Measured properties

| formula | elastic constant C33 [GPa], measured |
|---|---|
| SmAlO3 (orthorhombic perovskite, orthorhombic axes, Pbnm setting) | 334 |
| YLiF4 | 156 |
| C (graphite, highly oriented pyrolytic graphite (HOPG), along c) | 33 |
| Zn (hexagonal, adiabatic, 670 K) | 56.61 |
| Hg (trigonal, 83 K) | 50.5 |
| CdS (P63mc, wurtzite) | 91.8 |
| Sn (white tin, 288 K) | 95.52 |
| HgS (α (cinnabar)) | 48.6 |
| PbTiO3 | 60 |
| Al2O3 (800 K) | 480.4 |
| Mg (P63/mmc, hcp, 298 K) | 62 |
| CaMgSi2O6 (diopside, 298 K) | 235 |
| SiC (P63mc, 6H) | 565 |
| C4KHg (graphite intercalation compound) | 23 |
| Al2O3 (sapphire, 293 K) | 497 |
| HgS (α, 300 K) | 48.6 |